Experimental results

composition	density (experimental) [g/cm³]
Zn4Be3(SiO4)3S (P-43n, genthelvite, calculated from cell data)	3.7
Rb4Sn5P4Se20 (trigonal, experimental)	4.64
SiO2 (low quartz, 823 K)	2.59
Cr23C6 (cubic, theoretical density)	6.99
HgI2 (α (red, tetragonal))	6.3
Mn3O4 (hausmannite (alpha))	4.84
H2O (C2/c, ice V, quenched, metastable at 1 atm, 98 K)	1.23
PuB2	12.81
Cu2GeCr6Se12 (tetragonal, experimental density)	5.47
Li4Sn2Se6(H2O)14 (triclinic, calculated from X-ray cell)	2.501
Fe7S8 (C2/c, monoclinic pyrrhotite, X-ray density)	4.62
PuB4 (tetragonal, theoretical density)	9.27
SrAl2Si2O8 (specific gravity)	3.12
Na3Fe2S4 (Pnma, X-ray density)	2.71
ZrSiO4 (I41/amd, zircon, natural mineral, non-metamict, given as specific gravity)	4.67
Mn0.5Co0.5P2 (Pnnm, loellingite, structure assignment uncertain, 298 K)	5.06